Measured properties

formula & method & Young's modulus [GPa] \\
\hline
AlN (whisker, along fibre axis) & experiment & 345 \\
Te & experiment & 41.3 \\
SiC (F-43m, β (3C), whiskers, along whisker axis) & experiment & 480 \\
Al (representative value) & experiment & 74 \\
Si ((100) face, (100) wafer) & experiment & 130 \\
Al2O3 (R-3c, α) & experiment & 372 \\
C (Fd-3m, diamond) & experiment & 1220 \\
Mg (in tension) & experiment & 44.8 \\
BeO (ceramic) & experiment & 300 \\
Ca3Co4O9 (ceramic, PA-SPS sintered) & experiment & 87 \\
NiTi (austenite, shape-memory alloy, nominally equiatomic) & experiment & 53.5 \\
Ti (film, free-standing film, 0.5 um thick) & experiment & 96 \\
Ta (polycrystal, 293 K) & experiment & 185.5 \\
Nb (Im-3m, polycrystal, bcc, recrystallized sheet, in vacuum, 298 K) & experiment & 122.3 \\
Mo2C (polycrystal, cph (L'_3)) & experiment & 533.48 \\
Co0.995Ni0.005 (film, electrodeposited, 298 K) & experiment & 196.13 \\
SiO2 (amorphous, fused silica) & experiment & 72.9 \\
U & experiment & 205 \\
Re (hcp, 293 K) & experiment & 450 \\
SiO2 (amorphous, film, thermally grown) & experiment & 50 \\
BeO (ceramic, 99.5% beryllia, specific gravity 2.90) & experiment & 352 \\
Si (along [011], 300 K) & experiment & 169 \\
Ta (annealed) & experiment & 185 \\
SiC (ceramic, armour-grade tile, density 3.152 g/cm3) & experiment & 420 \\
TlBr & experiment & 24 \\
Ti2AlC (polycrystal) & experiment & 277 \\
SiO2 (amorphous, fiber) & experiment & 73 \\
W (fiber) & experiment & 411 \\
Al (Poisson's ratio taken as 0.33) & experiment & 68 \\
Ni (polycrystal, unmagnetised, soft, approximate, 293 K) & experiment & 199.5 \\
Al2O3 (ceramic, sintered, 1773 K) & experiment & 140 \\
MgO (whisker) & experiment & 344.5 \\